formula & method & superconducting temperature [K] \\
\hline
K3C60 (99% 13C-substituted) & experiment & 18.8 \\
NbN (wire, extrapolated to zero field from fields above 100 Oe; actual zero-field value some tenths of a kelvin higher) & experiment & 15.46 \\